Values from experiment

According to lab measurements, ZnIn2Te4 (indirect, unpolarized reflection, 85 K) has a band gap of 1.4 eV. In the laboratory, CuBr shows a band gap of 3.0 eV. According to lab measurements, KF (approximate value) has a band gap of 11.0 eV. In the laboratory, InSb (F-43m, sphalerite) shows a band gap of 0.2 eV. In the laboratory, Bi2W2O9 (aurivillius-like) shows a band gap of 3.0 eV. According to lab measurements, AlSb (near room temperature) has a band gap of 1.6 eV. According to lab measurements, Pb3Nb4O13 has a band gap of 3.0 eV. According to lab measurements, MgDy2S4 (monoclinic) has a band gap of 2.4 eV. According to lab measurements, Cu2CeSe3 (conductivity and diffuse reflection) has a band gap of 0.2 eV. According to lab measurements, WO3 (n-type) has a band gap of 2.6 eV. In the laboratory, Y2O3 (approximate value, Ce-activated) shows a band gap of 5.6 eV. In the laboratory, GaP (indirect) shows a band gap of 2.4 eV. In the laboratory, MnSi1.73 (resistivity vs temperature) shows a band gap of 0.7 eV. According to lab measurements, CdS (298 K) has a band gap of 2.5 eV. According to lab measurements, TiO2 (P42/mnm, rutile) has a band gap of 3.1 eV. In the laboratory, HfS2 (n-type) shows a band gap of 2.0 eV. According to lab measurements, TiO2 (amorphous, film) has a band gap of 3.5 eV. According to lab measurements, SrEr2S4 (orthorhombic) has a band gap of 3.5 eV. According to lab measurements, Bi2Te3 (approximate, tunneling) has a band gap of 0.2 eV. According to lab measurements, Rb2MnGe3S8 (orthorhombic) has a band gap of 3.0 eV. In the laboratory, B (0 K) shows a band gap of 1.5 eV. In the laboratory, ZrS2 shows a band gap of 1.8 eV. According to lab measurements, CuGaS2 (film, chalcopyrite, direct, spray-pyrolysed film, undoped, photo-modulated reflectance, 298 K) has a band gap of 2.5 eV. In the laboratory, ZnO (P63mc, film, wurtzite) shows a band gap of 3.3 eV.